Values from experiment

| composition | effective paramagnetic moment [μB], lab-measured |
|---|---|
| Cs2RhCl6 (for Rh, 78 K) | 1.4 |
| Cs2CoCl4 (for Co, along principal axis 1, 83.8 K) | 4.42 |
| NdB4 (P4/mbm, UB4 type, for Nd) | 3.61 |
| CrF3 (for Cr, 90 to 300 K) | 4.07 |
| MnF4 (amorphous, for Mn, 90 to 295 K) | 3.84 |
| Dy3Co11B4 (P6/mmm, for Co) | 2.56 |
| EuO (for Eu) | 7.8 |
| NiSO4 (for Ni) | 3.21 |
| Os(NH3)6Br3 (for Os, 298 K) | 1.8 |
| La0.55Li0.058Mn0.14TiO2.99 (perovskite, for Mn) | 5.86 |
| CoRh2S4 (spinel, Curie-Weiss fit, 450-800 K, for Co) | 4.3 |
| Cr0.973Co0.027 (Curie-Weiss fit after subtracting Cr matrix susceptibility, for Co, 380 to 582 K) | 3.4 |
| RbMnBr3 (P63/mmc, CsNiCl3 type, temperature-dependent moment, for Mn, 293 K) | 4.48 |
| CsCrCl3 (at 290 K, reduced by antiferromagnetic chain coupling, for Cr, 290 K) | 3.41 |
| TmNiSi3 (for Tm) | 6.7 |
| MnI2 (for Mn, 35 to 200 K) | 5.8 |
| Dy0.8Ho0.2Al2 (average over both rare earths) | 10.5 |
| TbAu2Si2 (for Tb) | 9.78 |
| NH4Fe(SO4)2(H2O)12 (for Fe) | 5.84 |
| VCl2(H2O)2 (strongly temperature-dependent moment, for V, 82 K) | 2.09 |
| Co0.75Zn0.25Al2O4 (Fd-3m, spinel, for Co) | 3.88 |
| GdPd (Cmcm, CrB type, for Gd) | 8.2 |
| SmS (n_eff from susceptibility at 300 K, for Sm, 300 K) | 3.4 |
| La0.7Ca0.3MnO3 (Curie-Weiss fit at 1610 Oe, for Mn) | 5.62 |